Values from experiment

| composition | Young's modulus [GPa], measured |
|---|---|
| Ti (commercial metal) | 110 |
| Ge (along [111], 73 K) | 158.2 |
| (ZrO2)0.97(Y2O3)0.03 (ceramic, tetragonal, dynamic modulus, TZP ceramic 1, 298 K) | 208 |
| Au | 75 |
| CaHPO4(H2O)2 (brushite, average indentation modulus) | 22.5 |
| SiO2 (amorphous, 273 to 373 K) | 73 |
| W (polycrystal, 298 K) | 385 |
| Co | 213 |
| Ti (P63/mmc, α (hcp), 298 K) | 107 |
| (ZrO2)0.8(Y2O3)0.2 (cubic, static modulus, before annealing, 293 K) | 187 |
| SiC (fiber, along its axis) | 616 |
| SiO2 (amorphous, fused silica) | 70.61 |
| Pb0.71Sn0.29Te (Fm-3m, NaCl type, along [100], 298 K) | 106 |
| Si | 163 |
| ZnSe | 66.6 |
| BN (ceramic, hexagonal, hot-pressed, 97% BN, parallel to molding pressure, 1253 K) | 11.4 |
| KBr (polycrystal, 97% dense) | 20.1 |
| W2C (P63/mmc, L'3 type, hexagonal) | 419.72 |
| Al2O3 (ceramic, approximate) | 370 |
| Au0.369Pd0.631 | 97 |
| Al2O3 (R-3c, sapphire, c-axis orientation of 45 degrees) | 352 |
| Au (along [111]) | 114 |
| AlAs (F-43m, zincblende, on (111) plane, along in (111) plane) | 117.9 |
| TiC (carbon-deficient, C/Ti 0.91, 298 K) | 448 |
| Si3N4 (ceramic, hot pressed, typical of literature values, 293 K) | 300 |
| SiC (ceramic, hot pressed with 2% alumina, about 1% porosity, 1673 K) | 417 |
| SiC (film, CVD coating) | 480 |
| Co | 204 |
| Nb0.75Zr0.25 (polycrystal, 0.25 mm wire, 77 K) | 77.2 |
| ZrO2 (ceramic, cubic, 293 K) | 200 |
| SiO2 (amorphous, vitreous) | 72.4 |
| Ti ((0001) face, indentation modulus on basal plane, along c) | 123 |